Values from experiment

Experiment gives NaCl (mean over range printed as 0-79 C) a volume thermal expansion coefficient of 110 10⁻⁶/K.
Experiments find that VOBr (78 to 300 K) has a volume thermal expansion coefficient of 30 10⁻⁶/K.
Experiment gives Mg2Al4Si5O18 (cordierite) a volume thermal expansion coefficient of 7 10⁻⁶/K.
Experiments find that Al2SiO5 (sillimanite, 293 K) has a volume thermal expansion coefficient of 10 10⁻⁶/K.
Experiment gives RbI (89 to 194 K) a volume thermal expansion coefficient of 112 10⁻⁶/K.
Experiment gives Al4.78Si1.22O9.61 (Pbam, mullite, 573 to 1273 K) a volume thermal expansion coefficient of 18 10⁻⁶/K.
Experiments find that Ge has a volume thermal expansion coefficient of 19 10⁻⁶/K.
Experiments find that Cs0.95K0.05Cl (Fm-3m, powder, NaCl type, 773 to 843 K) has a volume thermal expansion coefficient of 270 10⁻⁶/K.